Reported measurements

Measurements on Bi0.36Pb0.64Sc0.36Ti0.64O3 (ceramic, undoped) yield a ferroelectric Curie temperature of 437 °C.
By experiment, one obtains for BaBi2Nb2O9 a ferroelectric Curie temperature of 200 °C.
Measurements on Ba0.67Sr0.33TiO3 (ceramic, material used in field-induced mode) yield a ferroelectric Curie temperature of 25 °C.
By experiment, one obtains for (NH4)LiSO4 a ferroelectric Curie temperature of 186.5 °C.
By experiment, one obtains for K0.8Na0.2NbO3 (tetragonal-cubic transition, at 10 kHz) a ferroelectric Curie temperature of 455 °C.
By experiment, one obtains for Pb0.99La0.01(Zr0.53Ti0.47)0.9975O3 (ceramic) a ferroelectric Curie temperature of 330 °C.
By experiment, one obtains for Ba0.99Cu0.01TiO3 (ceramic, nominal composition, 80% dense) a ferroelectric Curie temperature of 125 °C.
Measurements on Pb1.1Ti0.1Nb1.9O6 (ceramic, orthorhombic, 94.9% dense) yield a ferroelectric Curie temperature of 563 °C.